Measured properties

GaP (acceptor, one of two levels, for Co) | lab-measured | defect level above the valence band 0.41 eV
Ga0.47In0.53As (acceptor, for Mn) | lab-measured | defect level above the valence band 0.052 eV